Values from experiment

- Si (neutral-vacancy component of diffusivity, for Ga): activation energy of diffusion (measured) 3.39 eV
- Fe (for Pd, 1373 to 1573 K): activation energy of diffusion (measured) 2.91 eV
- Ni (Fm-3m, fcc, self-diffusion, for Ni, 1123 to 1373 K): activation energy of diffusion (measured) 2.84 eV
- Ni (below Curie temperature, for H): activation energy of diffusion (measured) 0.41 eV
- GaAs (doubly charged vacancy term, scales as (n/ni)^2, value at n = ni, for Ge): activation energy of diffusion (measured) 2.9 eV
- NaCl (Fm-3m, NaCl type, for Na, 843 to 1063 K): activation energy of diffusion (measured) 1.61 eV
- GaSb (paired with D0 2.9e-9 m2/s, for Sn): activation energy of diffusion (measured) 1.1 eV
- Ta (α, for D, 293 to 423 K): activation energy of diffusion (measured) 0.163 eV
- Si (intrinsic, neutral vacancy term, for P): activation energy of diffusion (measured) 3.66 eV
- Fe (bcc, mean of literature values, for C): activation energy of diffusion (measured) 0.9 eV
- Li2SO4 (face-centred cubic, for Na, 863 to 1093 K): activation energy of diffusion (measured) 0.3144 eV
- Au (Fm-3m, fcc, second term of two-exponential fit, for Au, 603 to 1333 K): activation energy of diffusion (measured) 2.2 eV
- CdS (for Cd): activation energy of diffusion (measured) 2 eV
- PdH0.74 (α', corrected for concentration dependence of chemical potential, for H, 293 to 373 K): activation energy of diffusion (measured) 0.25 eV
- CsI (for Na, 641 to 866 K): activation energy of diffusion (measured) 1.52 eV
- SiO2 (amorphous, film, for Sb): activation energy of diffusion (measured) 8.74 eV
- RbAg4I5 (for Ag): activation energy of diffusion (measured) 0.09 eV
- Si (mean of several published measurements, for As): activation energy of diffusion (measured) 4.14 eV
- SiO2 (amorphous, film, high B2O3 vapour pressure, from borosilicate glass growth, for B): activation energy of diffusion (measured) 2.8 eV
- CdS (for Cu): activation energy of diffusion (measured) 0.77 eV
- GaAs (low concentration limit, for Ag): activation energy of diffusion (measured) 0.8 eV
- Pt (for Pt, 1523 to 1998 K): activation energy of diffusion (measured) 2.89 eV
- InP (for Zn): activation energy of diffusion (measured) 1.4 eV
- LiF (lattice diffusion, for F): activation energy of diffusion (measured) 2.1972 eV
- Cu (Fm-3m, fcc, for Cu): activation energy of diffusion (measured) 2.07 eV
- Cu (Fm-3m, fcc, for Zn): activation energy of diffusion (measured) 1.9588 eV
- Pd (α, for D, 293 to 373 K): activation energy of diffusion (measured) 0.224 eV
- Ca0.43Na0.57Al1.43Si2.57O8 (plagioclase, for Sr, along perpendicular to [001]): activation energy of diffusion (measured) 2.7465 eV
- Si3N4 (polycrystal, α, for Si): activation energy of diffusion (measured) 4.9 eV
- CdTe (Te saturated, for Cd, 913 to 1123 K): activation energy of diffusion (measured) 2.44 eV
- GaAs (for Cr, 1023 to 1273 K): activation energy of diffusion (measured) 0.83 eV
- Na (self-diffusion, for Na): activation energy of diffusion (measured) 0.45 eV